Pt0.8Ir0.2 (1673 K) | measured | linear thermal expansion coefficient 12.3 10⁻⁶/K
Fe (373 K) | measured | linear thermal expansion coefficient 12.7 10⁻⁶/K
PrBa0.9Ca0.1CoCuO5 (P4/mmm, tetragonal double perovskite, mean; oxygen content 5+delta, includes lattice oxygen loss on heating, 298 to 1173 K) | measured | linear thermal expansion coefficient 16.7 10⁻⁶/K
Pt0.847Rh0.125Au0.028 (293 to 373 K) | measured | linear thermal expansion coefficient 8.37 10⁻⁶/K
BaPrCo1.95Sc0.05O6 (double perovskite, oxygen-deficient (O6-delta), low-temperature range, 303 to 573 K) | measured | linear thermal expansion coefficient 17 10⁻⁶/K
LaCr0.2Co0.8O3 (ceramic) | measured | linear thermal expansion coefficient 20.9 10⁻⁶/K
RbCl (Fm-3m, NaCl structure, 300 K) | measured | linear thermal expansion coefficient 40.2 10⁻⁶/K
SiC (ceramic, pressureless sintered, 3.10 g/cm3, 298 to 673 K) | measured | linear thermal expansion coefficient 3.5 10⁻⁶/K
ZnO (P63mc, powder, wurtzite, along a, 298 K) | measured | linear thermal expansion coefficient 6.11 10⁻⁶/K
ZrC (fcc) | measured | linear thermal expansion coefficient 6.7 10⁻⁶/K
Nb (273 to 1273 K) | measured | linear thermal expansion coefficient 7.88 10⁻⁶/K
Mo3Si (cubic, 293 to 1073 K) | measured | linear thermal expansion coefficient 6.6 10⁻⁶/K